Laboratory data

[experimental] Sb2Te3 (lattice part, p-type, in the basal plane, 298 K): thermal conductivity = 0.96 W/(m K)
[experimental] ThO2 (ceramic, 0% porosity, 673 K): thermal conductivity = 5.86 W/(m K)
[experimental] BaTiO3 (100 K): thermal conductivity = 13 W/(m K)
[experimental] ZrC (ceramic): thermal conductivity = 27 W/(m K)
[experimental] KH2PO4 (tetragonal, in the basal plane, 315 K): thermal conductivity = 1.34 W/(m K)
[experimental] Ca3Co3.9Fe0.1O9 (polycrystal, 300 K): thermal conductivity = 2.2 W/(m K)
[experimental] TiB2 (ceramic, hot-pressed, 97.6% dense, 298 K): thermal conductivity = 62.5 W/(m K)
[experimental] Cu (polycrystal, computed from measured diffusivity, 573 K): thermal conductivity = 372 W/(m K)
[experimental] Mn1.3Mo6S8 (Chevrel phase, total, 970 K): thermal conductivity = 3 W/(m K)
[experimental] Gd3Sc2Ga3O12 (Ia-3d, garnet, undoped, 300 K): thermal conductivity = 6.4 W/(m K)
[experimental] SiC (ceramic, sintered, typical value, 873 K): thermal conductivity = 48 W/(m K)
[experimental] KCl (sylvite, 373 K): thermal conductivity = 4.92 W/(m K)
[experimental] Yb3Al5O12 (Ia-3d, garnet, 300 K): thermal conductivity = 6.9 W/(m K)
[experimental] BAs (cubic): thermal conductivity = 1300 W/(m K)
[experimental] W (673 K): thermal conductivity = 126.4 W/(m K)
[experimental] MgAl2O4 (spinel, 773 K): thermal conductivity = 8.5 W/(m K)
[experimental] KI (polycrystal, pressed at 8000 atm, 83 K): thermal conductivity = 12.1 W/(m K)
[experimental] Al2O3 (ceramic, α, sintered, 273 K): thermal conductivity = 35 W/(m K)
[experimental] PuO2 (ceramic, sintered, zero porosity, 1500 K): thermal conductivity = 2.2 W/(m K)
[experimental] SiO2 (amorphous, fused silica, 173 K): thermal conductivity = 1.17 W/(m K)
[experimental] S (Fddd, orthorhombic, 293 K): thermal conductivity = 0.256 W/(m K)
[experimental] K (solid): thermal conductivity = 104 W/(m K)
[experimental] Sn0.99In0.01Se (polycrystal, p-type, parallel to pressing direction, 823 K): thermal conductivity = 0.36 W/(m K)
[experimental] Ag (100 K): thermal conductivity = 430 W/(m K)